Laboratory data

Li (76 K) by measurement -> thermal conductivity 0.94 W/(cm K)
GaN (film, HVPE layer on sapphire, along c, 298 K) by measurement -> thermal conductivity 1.3 W/(cm K)
AlB12 (polycrystal, β, 300 K) by measurement -> thermal conductivity 0.2 W/(cm K)
B (polycrystal, β-rhombohedral, recommended value, high purity, 200 K) by measurement -> thermal conductivity 0.525 W/(cm K)